Experimental results

Task: give the experimental result for Al2O3 (R-3c, sapphire, along [0001]).
Answer: Young's modulus 461 GPa

Q: What Young's modulus has been measured for Al2O3 (whisker, along c)?
A: 462 GPa.

Q: What Young's modulus has been measured for Th?
A: 72.4 GPa.

Q: What Young's modulus has been measured for Al?
A: 69.5 GPa.

Task: give the experimental result for Si3N4 (ceramic, sintered).
Answer: Young's modulus 330 GPa

Q: What Young's modulus has been measured for Co (hexagonal)?
A: 206 GPa.

Q: What Young's modulus has been measured for Ag ((111) face, in-plane modulus of (111) plane, from elastic compliances)?
A: 83.5 GPa.

Task: give the experimental result for Ti (293 K).
Answer: Young's modulus 117.68 GPa

Q: What Young's modulus has been measured for Ni3Sn4 (C2/m, monoclinic)?
A: 133.3 GPa.

Q: What Young's modulus has been measured for B4C?
A: 453 GPa.

Task: give the experimental result for Al (typical value for pipe material).
Answer: Young's modulus 70 GPa

Task: give the experimental result for C (film, diamond, polycrystalline MPACVD film on silicon, 1-8 um thick).
Answer: Young's modulus 785 GPa

Q: What Young's modulus has been measured for Al18B4O33 (whisker)?
A: 392 GPa.

Q: What Young's modulus has been measured for FeNiCo (polycrystal)?
A: 162 GPa.

Task: give the experimental result for Al2O3 (polycrystal, α, fibre).
Answer: Young's modulus 385 GPa

Q: What Young's modulus has been measured for Cu (300 K)?
A: 132.2 GPa.